- BeO (298 K): thermal conductivity (measured) 240 W/(m K)